Li₂ZnGeS₄ is a wide-gap material whose gap is about 4.07 eV. ZrCo₂Zn₂₀ is a metallic conductor, and has no gap.